Table 3. Forbidden gap of some solids
Material	$E_g$ (eV)
Dy4GaSbS9	2.58
Ga2Se3 (sphalerite)	1.98
Nb3Ga	0
Ga2O3 (β)	4.85
LiGaSiS4	4.11
thallium gallium diselenide	1.93